Values from experiment

In the laboratory, PbNb2O6 (eps33, constant stress, poled) shows a static permittivity of 225.
In the laboratory, Ca0.66La0.34Ti0.66Ga0.34O3 (ceramic, microwave frequency) shows a static permittivity of 48.
According to lab measurements, HfO2 (film, ALD film, from slope of EOT against thickness) has a static permittivity of 17.
According to lab measurements, CaSO4 (anhydrite, at MHz frequencies) has a static permittivity of 6.5.
According to lab measurements, Zr0.8Sn0.2TiO4 (ceramic, at 10 GHz, sintered at 1600 C) has a static permittivity of 40.
In the laboratory, BaSn(BO3)2 (R-3, ceramic, dolomite type, at 1 MHz) shows a static permittivity of 8.5.
In the laboratory, CoTa2O6 (ceramic, at microwave frequencies) shows a static permittivity of 29.
According to lab measurements, Mg(OH)2 (P-3m1, brucite) has a static permittivity of 8.9.
In the laboratory, KCl (Fm-3m, NaCl structure, 350 K) shows a static permittivity of 4.94.
In the laboratory, BaTiO3 (ceramic, at 1 MHz, 213 K) shows a static permittivity of 805.
According to lab measurements, NH4H2AsO4 (KH2PO4 type, unclamped (constant stress), along c) has a static permittivity of 14.
According to lab measurements, Ba(Tb0.5Nb0.5)O3 (ceramic, microwave frequency) has a static permittivity of 39.
According to lab measurements, NdPO4 (ceramic, microwave frequency) has a static permittivity of 10.3.
According to lab measurements, SiO has a static permittivity of 6.
In the laboratory, Li2Mg3TiO6 (ceramic, microwave frequency, optimum sintering, some porosity, not corrected) shows a static permittivity of 13.61.
According to lab measurements, ZnO (P63mc, wurtzite, along c, 300 K) has a static permittivity of 9.
According to lab measurements, Eu2(MoO4)3 (orthorhombic, small-signal, along c, 298 K) has a static permittivity of 9.5.
According to lab measurements, Sr0.2Ca0.488Nd0.208TiO3 (ceramic, perovskite, at microwave frequency) has a static permittivity of 130.4.
In the laboratory, ZnO (for longitudinal acoustic mode, 300 K) shows a static permittivity of 8.84.
According to lab measurements, K0.562Na0.438Nb0.768Ta0.232O3 (perovskite, domain-engineered, poled along [001], constant stress, along c, 298 K) has a static permittivity of 267.
In the laboratory, Al2O3 (at 3 GHz) shows a static permittivity of 8.8.
According to lab measurements, LiTaO3 (constant strain (clamped), in the basal plane) has a static permittivity of 41.
In the laboratory, Pb0.5Ca0.5Fe0.5Ta0.5O3 (ceramic, at 7 GHz) shows a static permittivity of 83.9.
In the laboratory, CaCO3 (R-3c, calcite, in the basal plane, 298 K) shows a static permittivity of 8.5.
According to lab measurements, BaTiO3 (polycrystal, randomly oriented crystals, low frequency, approximate, 298 K) has a static permittivity of 1200.
According to lab measurements, Al2O3 (ceramic, 99.9% Al2O3, at 1 to 100 kHz, 298 K) has a static permittivity of 10.5.
According to lab measurements, Ba3NiNb2O9 (ceramic, microwave frequency) has a static permittivity of 31.
In the laboratory, SiO2 (trigonal, point group 32, in the basal plane) shows a static permittivity of 4.58.
In the laboratory, Be3Al2Si6O18 (beryl, static, in the basal plane) shows a static permittivity of 7.1.
According to lab measurements, Ba0.77Ca0.23TiO3 (along c, 298 K) has a static permittivity of 230.
According to lab measurements, Ca5(PO4)3OH (hydroxyapatite, mineral sample, 298 K) has a static permittivity of 6.33.
According to lab measurements, LiH3(SeO3)2 (tensor component eps22, along b, 298 K) has a static permittivity of 12.9.